| compound | activation energy of diffusion [eV], experimental |
|---|---|
| TiC0.97 (same for C/Ti from 0.67 to 0.97, for Ti, 2193 to 2488 K) | 7.6 |
| Si (for Si, 1500 K) | 5.1 |